## BaTiO3 (effective, [111]-poled multidomain, 40 um domains, along [111], 298 K)
Measured results
piezoelectric coefficient d31: -97.8 pC/N

## Pb(Zn0.3333Nb0.6667)0.955Ti0.045O3 ([001] poled, domain engineered)
Measured results
piezoelectric coefficient d31: -1000 pC/N

## CdS (6mm, 298 K)
Measured results
piezoelectric coefficient d31: -5.18 pC/N

## ZnO (Li-doped, high resistivity, 800 C annealed)
Measured results
piezoelectric coefficient d31: -5.43 pC/N

## ZnO (P63mc, wurtzite)
Measured results
piezoelectric coefficient d31: -5.2 pC/N

## Ba0.95Ca0.05TiO3 (ceramic, composition converted from mass percent)
Measured results
piezoelectric coefficient d31: -53 pC/N

## Ag3SbS3 (R3c, pyrargyrite)
Measured results
piezoelectric coefficient d31: -19.5 pC/N

## Na0.5K0.5NbO3 (ceramic, hot-pressed, poled)
Measured results
piezoelectric coefficient d31: -51 pC/N